{"formula": "FeSe", "source": "measured", "superconducting temperature [K]": 8.7}